LaCoO3 (perovskite, from unit-cell volume) by measurement -> density 7.3 g/cm³
CaMoO4 (I41/a, scheelite) by measurement -> density 4.28 g/cm³